Measured properties

composition	activation energy of diffusion (experimental) [kcal/mol]
SiO2 (amorphous, hydrogen gas diffusion, for H, 1073 to 1323 K)	15.8
Ni (self-diffusion, average of experimental values, for Ni)	64
VH0.3 (approximate value, for H)	2.5
Pt (13.9 at% Cu alloy, for Cu, 1314 to 1674 K)	55.7
Fe (Im-3m, α, δ, paramagnetic state, for Co, 1081 to 1794 K)	61.4
Cr0.026Zr0.974 (polycrystal, β, 1.5 wt% Cr, for Cr, 1233 to 1373 K)	45.7
Al0.42Ni0.58 (polycrystal, for Ni, 1273 to 1623 K)	51.7
Ti (polycrystal, β, first of two listed Arrhenius terms, for Mo, 1173 to 1873 K)	43
Ni0.82Mo0.18 (polycrystal, for Ni, 1223 to 1623 K)	52.2
Nb0.8V0.2 (interdiffusion, smoothed against composition, for Nb-V, 1678 to 2023 K)	82
Sn (β, for Sn, along c)	26
NbC (carbide layer grown on Nb-1Zr alloy, for C, 1478 to 2089 K)	72.7
In (face-centred tetragonal, for In, 323 to 423 K)	17.9
Zr(NaPO4)2(H2O)3 (powder, self-diffusion, particles treated as spheres, for Na)	17.4
Ru0.39W0.61 (σ, interdiffusion, from highest temperatures, for Ru)	61
Ti (polycrystal, beta, high-energy term of two-exponential fit, for Mn, 1173 to 1873 K)	58
CoAl (for Co)	105
KAlSi3O8 (orthoclase, for Na)	52.7
NiO (bulk cation diffusion, for Ni)	61
U (Im-3m, polycrystal, γ, for U, 1073 to 1343 K)	28.5
U (Im-3m, γ, for Mn)	13.9
Ti (polycrystal, β, lower-energy term of two listed, for Mn, 1173 to 1873 K)	33.7
Fe (α, for Fe)	67.2
Pu (ε, chemical diffusion, 0.48-2.6 at% Ga, for Ga, 833 to 913 K)	13.2
Sn (I41/amd, β, for Sn, along c, 451 to 495 K)	25.6
Ti (Im-3m, bcc, commercial Ti, purity 99.7%, for Ni, 1207 to 1508 K)	29.6
Ni (1 at% Al, for Al)	64
Ta (for O, 323 to 2273 K)	27.3
Au (polycrystal, for Fe, 1027 to 1221 K)	41.6
U (Im-3m, gamma, chemical diffusion, up to solubility limit, for Fe, 1063 to 1273 K)	32
Li0.35V2O5 (β vanadium bronze, for Li)	1.6
Co0.90Cr0.10 (for Co)	88